As measured, NH4Rh(SO4)2(H2O)12 (at 670.8 nm, alum) is found to have a refractive index of 1.5.
Cu2Al2(OH)4(AsO4)2(H2O) (at 589 nm, middle principal value) was studied experimentally, and its refractive index equals 1.8.